Reported measurements

By experiment, one obtains for Cu (film, at 460 nm) an extinction coefficient of 2.26.
By experiment, one obtains for Pt (film, at 630 nm, electrolytically deposited) an extinction coefficient of 3.37.